Mg2GeO4 (olivine, 298 K) was studied experimentally, and its elastic constant C11 equals 312 GPa.
As measured, KBr (298 K) is found to have an elastic constant C11 of 33.3 GPa.
ZnSe (cubic, constant E, 298 K) was studied experimentally, and its elastic constant C11 equals 80.96 GPa.
CsBr (293 K) was studied experimentally, and its elastic constant C11 equals 31 GPa.
CaSO4(H2O)2 (gypsum, 298 K) was studied experimentally, and its elastic constant C11 equals 94.5 GPa.
As measured, SiO2 (P42/mnm, stishovite) is found to have an elastic constant C11 of 466 GPa.
W (isothermal, 298 K) was studied experimentally, and its elastic constant C11 equals 501 GPa.
KF (Fm-3m, NaCl type, adiabatic, 300 K) was studied experimentally, and its elastic constant C11 equals 64.8 GPa.
As measured, NaAl11O17 (beta alumina) is found to have an elastic constant C11 of 351 GPa.
In (tetragonal, adiabatic, 298 K) was studied experimentally, and its elastic constant C11 equals 45.4 GPa.
Rb (cubic, 170 K) was studied experimentally, and its elastic constant C11 equals 2.96 GPa.
SnTe (Fm-3m, 298 K) was studied experimentally, and its elastic constant C11 equals 112.5 GPa.
GaAs (F-43m, zincblende) was studied experimentally, and its elastic constant C11 equals 122.1 GPa.
As measured, Se (hexagonal, 300 K) is found to have an elastic constant C11 of 18.7 GPa.
As measured, CsCl (cubic, 298 K) is found to have an elastic constant C11 of 36.44 GPa.
Fe (bcc) was studied experimentally, and its elastic constant C11 equals 232 GPa.